Values from experiment

Measurements on ZrN (100 g load) yield a Knoop hardness of 1510 kgf/mm².

Measurements on ZnSe yield a Knoop hardness of 120 kgf/mm².

Measurements on ThO2 (thorianite, 293 K) yield a Knoop hardness of 550 kgf/mm².

Measurements on C (Fd-3m, (111) face, diamond, 500 g load, along [110]) yield a Knoop hardness of 9000 kgf/mm².

Measurements on CsBr (200 g load) yield a Knoop hardness of 19.5 kgf/mm².

Measurements on TiC (face centered cubic, 293 K) yield a Knoop hardness of 2470 kgf/mm².

Measurements on TiC (film, approximate, CVD diffused case on steel) yield a Knoop hardness of 2200 kgf/mm².

By experiment, one obtains for NaNO3 (200 g load, perpendicular to cleavage planes) a Knoop hardness of 19.2 kgf/mm².

Measurements on Al2O3 (R-3c, corundum, ruby (Cr-doped), Verneuil, indenter axis perpendicular to c, before thermal treatment, in the basal plane) yield a Knoop hardness of 2750 kgf/mm².

By experiment, one obtains for SrF2 a Knoop hardness of 154 kgf/mm².

Measurements on U3Si2 (P4/mbm, tetragonal, 100 g load, mean of 522-728) yield a Knoop hardness of 593 kgf/mm².

Measurements on SiC (moissanite) yield a Knoop hardness of 3000 kgf/mm².

By experiment, one obtains for B (amorphous, CVD fibre on tungsten core) a Knoop hardness of 3200 kgf/mm².

By experiment, one obtains for Fe0.95O (cubic) a Knoop hardness of 540 kgf/mm².

By experiment, one obtains for CdTe a Knoop hardness of 54 kgf/mm².

By experiment, one obtains for As38.7Se61.3 (amorphous) a Knoop hardness of 114 kgf/mm².

By experiment, one obtains for SiO2 (quartz, 100 g load, along c) a Knoop hardness of 710 kgf/mm².

Measurements on MnS (Fm-3m, (111) face, rocksalt, along [11-2]) yield a Knoop hardness of 160 kgf/mm².

By experiment, one obtains for C (diamond) a Knoop hardness of 7575 kgf/mm².

By experiment, one obtains for FeS2 (Pa-3, pyrite, 100 g load) a Knoop hardness of 792 kgf/mm².

Measurements on Cr2O3 (approximate value) yield a Knoop hardness of 2000 kgf/mm².

By experiment, one obtains for NaCl (Fm-3m, (001) face, rocksalt, along [110]) a Knoop hardness of 20 kgf/mm².

Measurements on USi yield a Knoop hardness of 745 kgf/mm².

Measurements on Al2O3 (ceramic, 2 kg load) yield a Knoop hardness of 1292 kgf/mm².